Measured properties

Task: give the experimental result for Pu0.98Ga0.02 (δ, fcc, Ga-stabilized; from force-constant fit to measured phonon frequencies).
Answer: Debye temperature 114.7 K

Task: give the experimental result for Au (from specific heat at moderately high temperatures, calorimetric).
Answer: Debye temperature 186 K

Q: What Debye temperature has been measured for FeSi (powder, ε, from temperature dependence of Mössbauer absorption area, 300 to 850 K)?
A: 494 K.

Task: give the experimental result for Cu (high-temperature harmonic value, from entropy corrected to fixed volume, calorimetric).
Answer: Debye temperature 318 K